Q: What static permittivity has been measured for LiTaO3 (along 47° rotated Y)?
A: 42.7.

Task: give the experimental result for BeO (bromellite, along c).
Answer: static permittivity 7.62

Q: What static permittivity has been measured for AgInTe2 (along [111], 300 K)?
A: 7.68.

Task: give the experimental result for KH2PO4 (low frequency (audio or lower), in the basal plane).
Answer: static permittivity 42

Q: What static permittivity has been measured for PbZr0.6Ti0.4O3 (film, rhombohedral, at 100 kHz, doped with 2 mol% Mn, normal to substrate, 298 K)?
A: 950.

Task: give the experimental result for TiO2 (ceramic, microwave, about 3 GHz).
Answer: static permittivity 100

Task: give the experimental result for AgGaS2 (I-42d, in the basal plane, 300 K).
Answer: static permittivity 10

Task: give the experimental result for Al2O3 (film).
Answer: static permittivity 11

Q: What static permittivity has been measured for Ni3B7O13I (boracite, along a, 260 K)?
A: 14.

Task: give the experimental result for Ba2NaNb5O15 (orthorhombic, clamped (constant strain), along b, 296 K).
Answer: static permittivity 227

Task: give the experimental result for Mg2SiO4 (Pnma, forsterite, 298 K).
Answer: static permittivity 6.2

Q: What static permittivity has been measured for La0.9Nd0.1NbO4 (ceramic, at microwave frequency)?
A: 20.

Task: give the experimental result for PbNb2O6 (ceramic, poled, along poling axis, constant stress).
Answer: static permittivity 300

Task: give the experimental result for CaCO3 (calcite, at 10 kHz, in the basal plane, 293 K).
Answer: static permittivity 8.5

Q: What static permittivity has been measured for Ba3.5PbNd8BiTi18O54 (ceramic, microwave frequency)?
A: 101.

Q: What static permittivity has been measured for ZnS (F-43m, sphalerite, at 1 MHz)?
A: 7.5.

Q: What static permittivity has been measured for LiTaO3 (unclamped, along c)?
A: 45.

Q: What static permittivity has been measured for Nd2CoTiO6 (ceramic, at 9 GHz)?
A: 27.

Q: What static permittivity has been measured for Li2.12Mg3ZrO6 (ceramic, microwave frequency, nominal composition with excess Li)?
A: 12.8.

Q: What static permittivity has been measured for Pb0.94Sr0.06Ti0.47Zr0.53O3 (ceramic, poled, constant stress (free), along c)?
A: 1300.

Task: give the experimental result for Ba0.9925(Mg0.33Ta0.67)O3 (ceramic, at 5.7 GHz).
Answer: static permittivity 24.7

Q: What static permittivity has been measured for Pb(Mg0.3333Nb0.6667)0.67Ti0.33O3 (rhombohedral perovskite, 3m, single-domain, constant stress, perpendicular to polarization, in the basal plane, 298 K)?
A: 3950.

Q: What static permittivity has been measured for Pb0.98Sr0.02((Zr0.53Ti0.47)0.98Al0.01Nb0.01)O3 (ceramic, eps33 at constant stress, along poling axis, along c)?
A: 800.

Q: What static permittivity has been measured for Sr2Nb2O7 (at 10 kHz)?
A: 48.